- C (Fd-3m, (011) face, diamond, natural, indent etched in KNO3 melt, not corrected for indenter elastic deformation): Vickers hardness (measured) 67 GPa
- NaNO3 (R-3c, calcite structure, 50 g load): Vickers hardness (measured) 0.2 GPa
- B4C (ceramic, hot pressed, grain size about 17 um, approximate): Vickers hardness (measured) 42 GPa
- TiB2 (ceramic, commercial ceramic, density 4.3 g/cm3): Vickers hardness (measured) 33 GPa